Experimental results

[measured] Sr (standard enthalpy of atomisation): cohesive energy = 164.4 kJ/mol